Experimental results

- Zr0.92Y0.16O2.08 (Fm-3m, fluorite, Hill average of single-crystal elastic constants, 298 K): Poisson's ratio (measured) 0.313